Experimental results

composition, source, unit cell
YbS (Fm-3m), experimental, a = 5.69 Å
S (γ (monoclinic S8)), experimental, "b = 13.05 Å, c = 8.23 Å"
"RbMnCl3 (P63/mmc, powder, hexagonal, hexagonal BaTiO3 type)", experimental, a = 7.17 Å
K3InP2 (orthorhombic), experimental, "a = 14.49 Å, b = 7.66 Å, c = 6.82 Å"
Fe11S12 (pyrrhotite), experimental, "a = 6.9 Å, b = 11.95 Å, c = 17.7 Å"
"BiF3 (Fm-3m, D0_3 (BiF3 type))", experimental, a = 5.87 Å
"BaMnO3 (P63/mmc, 2H-BaNiO3 type)", experimental, "a = 5.7 Å, c = 4.81 Å"
Sc (hexagonal), experimental, a = 3.31 Å
"ThCd2 (P6/mmm, AlB2 type)", experimental, "a = 5 Å, c = 3.51 Å"
Al2SiO5 (kyanite), experimental, "a = 7.1 Å, c = 5.57 Å"
"MnAl (ε, hcp, near-stoichiometric composition)", experimental, "a = 2.71 Å, c = 4.36 Å"
Mn2O3 (cubic), experimental, a = 9.43 Å
Cu2.05Mn0.95SnSe4 (tetragonal), experimental, "a = 5.76 Å, c = 11.37 Å"
Al3Co (orthorhombic (o-Al13Co4)), experimental, "a = 14.46 Å, b = 8.16 Å, c = 12.36 Å"
"CsScO2 (cubic, cell of 64 formula units)", experimental, a = 17.42 Å
"PuSb (Fm-3m, NaCl type)", experimental, a = 6.24 Å
"SbSI (paraelectric (phase I), 321 K)", experimental, "a = 8.53 Å, b = 10.17 Å, c = 4.09 Å"
Rb3AgGe4Se10(H2O)2 (tetragonal), experimental, "a = 8.77 Å, c = 15.96 Å"
NaSbF6 (Pa-3), experimental, a = 8.2 Å
"Ba1.5PMo12O40(H2O)29 (Fd-3m, cubic, structure type B)", experimental, a = 23.1 Å
"LaNi5 (P6/mmm, CaCu5 type)", experimental, "a = 5.01 Å, c = 3.98 Å"
CrO3 (orthorhombic), experimental, b = 8.56 Å
CuCe3SiS7 (hexagonal), experimental, c = 5.76 Å
"Re (P63/mmc, hcp, average of several determinations, 298 K)", experimental, "a = 2.76 Å, c = 4.46 Å"
YScS3 (YScS3 type), experimental, "a = 7 Å, b = 6.36 Å, c = 9.46 Å"
CoPt (tP4), experimental, a = 3.81 Å
NaMgAl5(PO4)4(OH)6(H2O)2 (matioliite), experimental, "a = 25.07 Å, b = 5.05 Å, c = 13.44 Å"
"Cu2Al (distorted A3, orthorhombic D2h13)", experimental, "a = 4.51 Å, b = 5.2 Å, c = 4.22 Å"
"B (P42/nnm, tetragonal)", experimental, "a = 8.74 Å, c = 5.06 Å"
Ce1.5Ho0.5PbSi2S8 (trigonal), experimental, "a = 9 Å, c = 26.73 Å"
"ZnO (P63mc, powder, wurtzite, in ZnO/ZnFe2O4 mixture from heated natural sphalerite, 1433 K)", experimental, "a = 3.28 Å, c = 5.23 Å"
TiC0.66 (298 K), experimental, a = 4.32 Å